When (NH4)3Ga2(PO4)3 (monoclinic) is measured, the unit cell is a = 13.395 Å. When MnGaF5 (β, orthorhombic) is measured, the unit cell is a = 19.69 Å, b = 7.35 Å, c = 9.67 Å. Researchers measured PrBa2Cu3O6.15 (P4/mmm, tetragonal, 10 K) and found that its unit cell is a = 3.9 Å, c = 11.832 Å. Researchers measured Mn3P (I-4, Fe3P type) and found that its unit cell is a = 9.18 Å, c = 4.61 Å.